Measurements on ThSe yield a unit cell of a = 5.863 Å.
By experiment, one obtains for CsMnCl3 (CsMnCl3-I, rhombohedral) a unit cell of a = 7.288 Å, c = 27.44 Å.
Measurements on SeH2 (cubic) yield a unit cell of a = 6.062 Å.
Measurements on LiAlSiO4(H2O) (zeolite Li-A(BW)) yield a unit cell of a = 10.313 Å, b = 8.194 Å, c = 4.993 Å.
By experiment, one obtains for Cu0.48Cd0.52Ga0.48Se1.48 (cubic, homogeneity limit at 600 C, annealed) a unit cell of a = 5.75 Å.
By experiment, one obtains for TaI5 (orthorhombic) a unit cell of a = 6.65 Å, b = 13.95 Å, c = 20.1 Å.
Measurements on La2Fe7Al10 (R-3m, Th2Zn17 type, approximate composition, end of homogeneity range) yield a unit cell of a = 8.99 Å, c = 13.04 Å.
By experiment, one obtains for Cu31Sn8 (Cu5Zn8 type) a unit cell of a = 17.91 Å.
By experiment, one obtains for Pa (Im-3m, β, bcc, 1459 K) a unit cell of a = 3.81 Å.
Measurements on SmOF (cubic) yield a unit cell of a = 5.519 Å.
By experiment, one obtains for NaCa2Al5Si5O20(H2O)6 (thomsonite, natural, Yanai, slightly Ca-rich) a unit cell of a = 13.095 Å, b = 13.102 Å, c = 13.24 Å.
Measurements on Bi (R-3m) yield a unit cell of a = 4.547 Å, c = 11.861 Å.
Measurements on CaLa2S4 (I-43d, Th3P4 type) yield a unit cell of a = 8.66 Å.
Measurements on YBa2(Cu0.98Co0.02)3O6 (polycrystal, tetragonal 123, nitrogen-annealed, nominal oxygen content 6) yield a unit cell of a = 3.866 Å, c = 11.793 Å.
Measurements on Gd3Te2Li3O12 (Ia-3d, garnet) yield a unit cell of a = 12.39 Å.
By experiment, one obtains for Li2Al2Si2.87O9.74 (polycrystal, β-quartz solid solution) a unit cell of a = 5.19 Å, c = 10.88 Å.